As measured, Cu2Cl(OH)3 (Pnma, atacamite) is found to have a density of 3.75 g/cm³.